Experimental results

Researchers measured CeCoGe3 (approximate value, for Ce, along c, 2.9 K) and found that its ordered moment is 0.5 μB.

When Fe0.6Ni0.4 (polycrystal, disordered, for Ni, 298 K) is measured, the ordered moment is 0.83 μB.

When ErRu2Si2 (for Er) is measured, the ordered moment is 6.6 μB.

When La2CuO4 (orthorhombic, well below Neel temperature, for Cu) is measured, the ordered moment is 0.6 μB.

Researchers measured Er3Cu4Si4 (powder, Er(4e) site, commensurate locked-in order, for Er, 0.34 K) and found that its ordered moment is 8.8 μB.

When Fe2O3 (R-3c, α, corundum, approximate, for Fe) is measured, the ordered moment is 5 μB.

When ErRh4B4 (powder, saturated low-temperature ferromagnetic moment, for Er) is measured, the ordered moment is 5.6 μB.

Researchers measured Cr (Im-3m, bcc, for Cr) and found that its ordered moment is 0.45 μB.

When Y2Fe12.13Si1.87B (P42/mnm, 4c site, for Fe, 8 K) is measured, the ordered moment is 1.5 μB.

When USb (for U, 4.2 K) is measured, the ordered moment is 2.82 μB.

When Nd2Fe13SiBH2.8 (P42/mnm, 4c site, for Fe, 2 K) is measured, the ordered moment is 2.2 μB.

Researchers measured Fe3Al (ordered, Fe_II site (four Al near neighbours), some atomic disorder likely, for Fe) and found that its ordered moment is 1.46 μB.

When Fe4N (cubic metallic perovskite, corner Fe site, for Fe) is measured, the ordered moment is 3 μB.

When Tb0.91Y0.09Sb (for Tb, 0 K) is measured, the ordered moment is 7.57 μB.

When Na2NiAlF7 (for Ni, 4.2 K) is measured, the ordered moment is 1.1 μB.

When CeCu2Ge2 (for Ce) is measured, the ordered moment is 0.74 μB.

Researchers measured Nd2Fe12Si2BH1.9 (P42/mnm, 8j1 site, for Fe, 2 K) and found that its ordered moment is 3 μB.

Researchers measured SrHo2O4 (powder, CaFe2O4 type, approximate, on one of two inequivalent Ho sites, for Ho, along c, 0.045 K) and found that its ordered moment is 5 μB.

Researchers measured Fe2F5(H2O)2 (powder, Fe2+, for Fe, 30 K) and found that its ordered moment is 3.86 μB.

When Ho2O2Se (P-3m1, for Ho, 1.5 K) is measured, the ordered moment is 9.3 μB.

When PrFe2Si2 (for Pr, along c, 4.2 K) is measured, the ordered moment is 1.5 μB.

Researchers measured Ce (P63/mmc, β (double hcp), for Ce) and found that its ordered moment is 0.62 μB.

When Er0.95Th0.05 (P63/mmc, hcp, basal-plane component of conical structure, for Er, in the basal plane, 4.2 K) is measured, the ordered moment is 1.7 μB.

Researchers measured HoMnO3 (P63cm, hexagonal, for Mn, 4.2 K) and found that its ordered moment is 3.5 μB.

When CrN (for Cr, 77 K) is measured, the ordered moment is 2.4 μB.

When ErPd2Si2 (helicoidal magnetic order, for Er, 2 K) is measured, the ordered moment is 8.8 μB.

When Tb (P63/mmc, hcp, for Tb) is measured, the ordered moment is 9.5 μB.

Researchers measured Mn2Pd3 (for Mn) and found that its ordered moment is 4.1 μB.

Researchers measured ErNiC2 (Amm2, CeNiC2 type, for Er) and found that its ordered moment is 8.7 μB.

Researchers measured Fe1.05Te (average per Fe, for Fe) and found that its ordered moment is 2.54 μB.

Researchers measured NdBa2Cu3O6.1 (Cu1 site, for Cu, in the basal plane) and found that its ordered moment is 0.34 μB.

Researchers measured Fe16N2 (powder, α'', average over Fe sites, approximate, for Fe, 298 K) and found that its ordered moment is 2.8 μB.